## Fe80B20 (amorphous)
Lab-measured results
density: 7.39 g/cm³

## NaAlSi3O8 (albite, given as specific gravity)
Lab-measured results
density: 2.62 g/cm³

## Al (polycrystal, 99.992% Al, wrought)
Lab-measured results
density: 2.7 g/cm³

## (Al2O3)11(H2O)1.6 (powder, tohdite (KI-Al2O3))
Lab-measured results
density: 3.66 g/cm³